Values from experiment

According to lab measurements, CuCl (cubic, -43m, unclamped) has a static permittivity of 10.